composition, source, superconducting temperature [K]
(Sm0.93Ce0.07)2CuO4, experimental, 18
"YBa2Cu3O7 (film, midpoint, film on MgO)", experimental, 88.1
"OsV3 (Pm-3n, Cr3Si type)", experimental, 5.15
B4Ru4Y (LuRu4B4 type (tI72)), experimental, 1.4
MgPtSi, experimental, 2.5
Hg0.8Ru0.2Ba2CuO4.2, experimental, 91
CsNa2C60 (simple cubic), experimental, 12
NbTi (alloy), experimental, 10
"Sm1.85Th0.15CuO4 (I4/mmm, T', onset, slightly oxygen deficient (O4-y))", experimental, 7
TmNi2B2C (approximate), experimental, 10.5
"Al (film, very thin film, Tc enhanced over bulk)", experimental, 2.5
In (fct), experimental, 3.4
"YBa2Cu3O7 (Pmmm, orthorhombic 123-type, oxygen content 7-delta, delta near 0)", experimental, 93
Al (zero field), experimental, 1.175
"YBa2Cu3O7 (melt-grown, textured)", experimental, 91
"Nb (film, cubic, pulsed laser deposited on MgO (100) at 600 °C)", experimental, 9.15
La1.775Sr0.225CuO4, experimental, 29
"YBa2(Cu0.92Fe0.08)3O7 (zero resistance, slowly cooled in air, oxygen content nominal (7-y, y not stated))", experimental, 34
K0.3Fe2Se2 (ammonia removed at 200 C after ammonothermal intercalation), experimental, 44
"SrAl2Si2 (122 type, synthesized at high pressure)", experimental, 4.6
GaPt, experimental, 1.74
Nb0.982O0.018 (oxygen dissolved in Nb wire), experimental, 7.8
URu2Si2 (CeCu2Si2 type), experimental, 1.4
Zn (hexagonal), experimental, 0.9
"SrTiO3 (n-type, Nb-doped, highest reported value)", experimental, 0.43
"Nb3Sn (Pm-3n, film, A15, disordered film deposited below 600 C, residual resistivity 206 uohm cm)", experimental, 4.2
B2LuRu (LuRuB2 type (oP16)), experimental, 9.86
Al5Nb44Ti35V5Zr11 (bcc), experimental, 6.75
Tl2Ba2Ca2Cu3O10, experimental, 122
"Y2Ba3Cu5O11 (Pmm2, maximum Tc, oxygen content 11-δ)", experimental, 92
BiPt, experimental, 1.21
Bi2Sr2CaCu2O8 (Bi2212), experimental, 80